Measured properties

composition & method & unit cell \\
\hline
Fe3C (powder, cementite, extracted electrolytically from La-free C-Mn steel) & experiment & a = 5.078 Å, b = 6.726 Å, c = 4.532 Å \\
TlCr(SO4)2(H2O)12 (alum) & experiment & a = 12.263 Å \\
Cu2ZnSiSe4 (orthorhombic, wurtzite-derived) & experiment & b = 6.72 Å \\
Na0.6ReO3 (Na content approximate) & experiment & a = 3.83 Å \\
Cr23C6 & experiment & a = 10.6 Å \\
Sc2O3 (Ia-3, D5_3 (bixbyite type)) & experiment & a = 9.79 Å \\
IrGe1.5Se1.5 (skutterudite, pseudocubic cell) & experiment & a = 8.559 Å \\
AgInSe2 (disordered NaCl, metastable high-pressure phase at 1 bar, 300 K) & experiment & a = 5.69 Å \\
Hg3S2Cl2 (γ (kenhsuite), orthorhombic, metastable phase) & experiment & a = 9.349 Å \\
Th(MoO4)2 (P-6, α (hexagonal, high-temperature)) & experiment & a = 17.6 Å, c = 6.2 Å \\
Pb5Sb4S11 (β, orthorhombic, axis setting a > b > c) & experiment & a = 23.49 Å, b = 21.245 Å, c = 4.02 Å \\
HoCr3S6 (orthorhombic) & experiment & a = 12.75 Å \\
Pb5Bi12Se23 (monoclinic) & experiment & a = 26.392 Å \\
NiFe2O4 & experiment & a = 8.337 Å \\
Ni2P (P-62m, Fe2P type) & experiment & a = 5.853 Å \\
Eu2O3 (B-type) & experiment & a = 14.111 Å, b = 3.602 Å, c = 8.808 Å \\
NiSi (film, MnP type, strained thin film on Si, not equilibrium, 298 K) & experiment & a = 5.233 Å, b = 3.258 Å, c = 5.659 Å \\
VO2 (monoclinic, low-temperature, 298 K) & experiment & b = 4.538 Å \\
Pb(Lu0.5Ta0.5)O3 (perovskite, monoclinic) & experiment & a = 4.153 Å \\
Li (β) & experiment & a = 3.51 Å \\
CoP2 (monoclinic) & experiment & a = 5.61 Å, b = 5.591 Å, c = 5.643 Å \\
RhHg2 (P4/mmm, PtHg2 type) & experiment & c = 2.99 Å \\
NbC0.89 (fcc) & experiment & a = 4.459 Å \\
Y3Rh (Fe3C type) & experiment & a = 7.138 Å, b = 9.438 Å, c = 6.319 Å \\